[experimental] CaTe2O5 (ceramic, at 10 GHz): static permittivity = 19.3
[experimental] K6Li4Nb10O30 (along c, 298 K): static permittivity = 100
[experimental] AlSb (from infrared measurement, 300 K): static permittivity = 11.21
[experimental] Pb0.85Ca0.13Sr0.02Ti0.98Fe0.02O3 (ceramic, poled at 6 kV/mm, along poling axis, constant stress): static permittivity = 150
[experimental] Ba3Zn0.8Co0.2Nb2O9 (ceramic, microwave frequency): static permittivity = 40
[experimental] Zn2SiO4 (ceramic, willemite, microwave frequency): static permittivity = 6.6
[experimental] MgTiO3 (ceramic, at 50 Hz, zero-bias value): static permittivity = 18.4
[experimental] LiTaO3 (298 K): static permittivity = 47
[experimental] LaScO3 (amorphous, film, approximate, common value for amorphous scandate films): static permittivity = 22
[experimental] BeO (typical at microwave frequencies): static permittivity = 6.6
[experimental] Bi0.5Na0.5TiO3 (ceramic, perovskite): static permittivity = 300
[experimental] CsNO3 (at 500 kHz, along a, 298 K): static permittivity = 9.4